KFeF4 (amorphous, mean of distribution, vapour-deposited, for Fe) | experimental | hyperfine field 52 T
TmS (magnetically ordered state, below about 0.3 K, zero applied field, for Tm) | experimental | hyperfine field 355 T
Pr2Fe17 (R-3m, Th2Zn17 type, 18h site, second of two inequivalent sextets, for Fe, 225 K) | experimental | hyperfine field 19.7 T
Tb3Fe26Cr3 (polycrystal, site group 1 (Fe3, Fe6, Fe7), for Fe, 4.2 K) | experimental | hyperfine field 31.6 T
Gd2Co7B3 (Co 2c site, for Co, 4.2 K) | experimental | hyperfine field 12.7 T
Pr2Fe14B (4c site, for Fe, 298 K) | experimental | hyperfine field 25.5 T
Ni (at dilute implanted Er impurity, substitutional site, extrapolated to 0 K, for Er) | experimental | hyperfine field 476 T
FeOCl (approximate, simple six-line fit, for Fe, 4.2 K) | experimental | hyperfine field 43 T
Fe2O3 (hematite, dilute 181Ta impurity at Fe site, majority component, below Morin transition near 250 K, for Ta) | experimental | hyperfine field 9.2 T
Y2Fe17 (P63/mmc, Th2Ni17 type, 12k site, averaged over subspectra, for Fe, 85 K) | experimental | hyperfine field 26.5 T
Gd2Fe14C (4e site, for Fe, 4.2 K) | experimental | hyperfine field 30.8 T
Ho3Fe5O12 (garnet, tetrahedral d site, for Fe, 298 K) | experimental | hyperfine field 40.7 T
Pd2MnSb (Heusler, dilute 129I impurity on Sb site, from 129mTe decay, for I, 4.2 K) | experimental | hyperfine field 51.2 T
GdAg (Pm-3m, polycrystal, CsCl type, dilute Ce-140 impurity probe at Gd site, for Ce, 10 K) | experimental | hyperfine field 73 T
Fe2O3 (R-3c, powder, α (corundum-related), Mg-doped (2.32% Mg), for Fe, 298 K) | experimental | hyperfine field 51 T
Fe2O3 (R-3c, powder, hematite, hematite component in NaOH-treated coal coke, sample G01, for Fe, 298 K) | experimental | hyperfine field 51.57 T
Fe2O3 (R-3c, powder, α, hematite, corundum structure, saturation value, for Fe) | experimental | hyperfine field 54.4 T
Fe77B15Sc8 (amorphous, average of field distribution, for Fe, 4.2 K) | experimental | hyperfine field 24.1 T
BaFe12O19 (ceramic, 4f2 octahedral site, for Fe) | experimental | hyperfine field 52.16 T
Fe4N (γ', site 0 (no N near neighbours), for Fe) | experimental | hyperfine field 34.1 T
Fe0.7Y0.3 (amorphous, average of field distribution, extrapolated to 0 K by Bloch law, melt-spun ribbon, for Fe, 0 K) | experimental | hyperfine field 20.8 T
CaFeO3 (perovskite, Fe5+ site, charge-disproportionated state, for Fe, 4.2 K) | experimental | hyperfine field 27.8 T
La0.8Ca0.2FeO2.9 (tetrahedral site, for Fe, 295 K) | experimental | hyperfine field 41 T
Dy2Fe23B3 (48e3 site, sample listed as amorphous, for Fe, 298 K) | experimental | hyperfine field 22.41 T